formula & method & Debye temperature [K] \\
\hline
SiC (P63mc, 6H) & experiment & 1126 \\
Al (from Bloch-Grüneisen fit, resistivity) & experiment & 383.5 \\
Pb (from Grüneisen resistance formula, resistivity) & experiment & 92 \\
Ar (solid, from low-temperature heat capacity, calorimetric) & experiment & 93 \\
Mo0.240Re0.204Ru0.299Pd0.117Pt0.140 (hcp) & experiment & 411 \\
Cu (fitted where Cv is about half the Dulong-Petit value, calorimetric) & experiment & 315 \\
CdO (Fm-3m, cubic) & experiment & 415 \\
Li2Pt1.5Pd1.5B (calorimetric) & experiment & 242 \\
Pr (hex, low-temperature value) & experiment & 152 \\
Ca (average over temperature range of specific-heat data, calorimetric) & experiment & 230 \\
TlCl0.7Br0.3 (diffraction) & experiment & 97 \\
KCl (Fm-3m, rock salt, from room-temperature elastic constants, Hill average, elastic, 298 K) & experiment & 231.3 \\
ZrZn2 (amorphous, as-sputtered, pressed pellet, non-magnetic, calorimetric) & experiment & 180 \\
Ga (Debye fit to heat capacity where Cv is about half the Dulong-Petit value, calorimetric) & experiment & 240 \\
Mo (bcc, derived from measured phonon spectrum, 296 K) & experiment & 376 \\
Mg (extrapolated to 0 K, elastic, 0 K) & experiment & 385.8 \\
Pb (Debye fit where cv is half the Dulong-Petit value, calorimetric) & experiment & 88 \\
Pt (Debye-Waller temperature, extrapolated to 0 K, 0 K) & experiment & 234 \\
Na (from T^3 range at low temperature, calorimetric) & experiment & 158 \\
Au (extrapolated to 0 K, calorimetric, 0 K) & experiment & 164.6 \\
FeRh(CN)6 (from Mössbauer recoilless fraction, probes Fe atoms only) & experiment & 153 \\
AgGaS2 (I-42d, chalcopyrite, 0 K value, calorimetric) & experiment & 255 \\
Pt (low-temperature limit, calorimetric) & experiment & 240 \\
La1.85Ca0.15CuO4 (nominal oxygen content, calorimetric) & experiment & 450 \\